Values from experiment

Cd0.2Zn0.8Se (film, strained quantum well, approximate value, Cd content about 0.20, with ZnSe) by measurement -> size of the valence band offset 80 meV
In0.53Ga0.47As (lattice matched, InP grown on InGaAs, with InP, In0.53Ga0.47As's edge is higher) by measurement -> size of the valence band offset 340 meV